Experimental results

- P (heat of atomization): cohesive energy (measured) 315 kJ/mol
- Ca (atomisation enthalpy at 298 K, 298 K): cohesive energy (measured) 178 kJ/mol